As measured, NH4Cl (Pm-3m, α, CsCl type, form stable below 184.3 C) is found to have a unit cell of a = 3.87 Å.
PbHfO3 (orthorhombic, perovskite subcell) was studied experimentally, and its unit cell equals a = 4.136 Å, c = 4.099 Å.
NH4Br (tetragonal CsCl type, below -38 C) was studied experimentally, and its unit cell equals a = 4.034 Å.
As measured, ZrP (P63/mmc, powder, β, hexagonal TiP type) is found to have a unit cell of a = 3.677 Å, c = 12.52 Å.